Measured properties

formula	formation enthalpy (measured) [kJ/mol]
Pb2O3 (298 K)	-491.7
SrHfO3 (monoclinic)	-1827
Dy2O3 (from heat of combustion of Dy metal)	-1865
NH4Cl (cubic, 293 K)	-315.4
PI3 (hexagonal, 298 K)	-46
K2HgI4	-775
Mg5Al2Si3O10(OH)8 (ordered clinochlore, 298 K)	-8930
Ce2(SO4)3(H2O)5 (Cc, monoclinic, 298 K)	-5471
ThSiO4 (P21/c, huttonite, 298.15 K)	-2110.8
Be2SiO4 (298 K)	-2159
ZnS (precipitated)	-185
CoSe2 (298 K)	-105.5
RhH0.5 (298 K)	4.99
HgS (298.15 K)	-53.6
KO2 (298 K)	-283.03
Sb2O5 (298 K)	-971.9